Measured properties

Researchers measured Pb7S2Br10 (hexagonal) and found that its unit cell is c = 4.318 Å.
When Rb (Im-3m, bcc, 78 K) is measured, the unit cell is a = 5.605 Å.